Laboratory data

formula & method & resistivity [μΩ cm] \\
\hline
FeB & experiment & 20 \\
Nb0.67Zr0.33 (polycrystal, alloy wire, 200 K) & experiment & 40 \\
Na0.296Pb0.704 (β, 373 K) & experiment & 96.2 \\
Th (273 K) & experiment & 12 \\
Cu0.91Zn0.09 (brass, 90.9% Cu 9.1% Zn, 293 K) & experiment & 3.6 \\
Pt (293 K) & experiment & 11.1 \\
Ni (291 K) & experiment & 7.4 \\
Li0.514Cd0.486 (printed value is electrical conductivity, 323 K) & experiment & 10.3 \\
Zr (electrical conductivity, 273 K) & experiment & 41.7 \\
Be (polycrystal, 573.2 K) & experiment & 11.1 \\
ZrB12 (Fm-3m, UB12 type, 293 K) & experiment & 22 \\
Hg (rhombohedral, in the basal plane, 100 K) & experiment & 8.6 \\
Rb (Im-3m, bcc) & experiment & 11 \\
TiB2 (ceramic, pressureless sintered, about 98% dense, 2.5 vol% CrB2 and 0.4 vol% Co, Ni, Fe, W additives, 298 K) & experiment & 19 \\
Ag (bulk) & experiment & 1.61 \\
Rh (electrodeposit, 273 K) & experiment & 4.7 \\
Al (printed as conductivity) & experiment & 2.69 \\
In (along c, 298 K) & experiment & 7.94 \\
Cu0.8785Au0.1215 (350 K) & experiment & 7.64 \\
Au0.265Pd0.735 (300 K) & experiment & 25.42 \\
Cu (polycrystal, cast commercial copper, 99.95% min Cu+Ag, 293 K) & experiment & 1.72 \\
TiN (Fm-3m, rock-salt (B1), 293 K) & experiment & 20 \\
Ni (commercial purity) & experiment & 6.849 \\
Pt0.826Rh0.174 (polycrystal, 10 wt% Rh, annealed wire, 293 K) & experiment & 18.8 \\